Measured properties

By experiment, one obtains for Cs0.5Fe2F6 (hexagonal tungsten bronze type) a unit cell of a = 7.47 Å, c = 7.63 Å.